Laboratory data

formula, source, thermal conductivity [W/(m K)]
"TiO2 (typical value, 273.2 K)", experimental, 8.9
"Al2O3 (ceramic, 99+ wt% commercial sintered alumina, specific density 3.87, 673 K)", experimental, 12.4
"CaO (ceramic, approximate, 673 K)", experimental, 9
"HfCoSb (F-43m, half-Heusler, undoped, 323 K)", experimental, 15